Values from experiment

formula	superconducting temperature (measured) [K]
Nb3Ge (Pm-3n, A15, approximate, highest reported)	23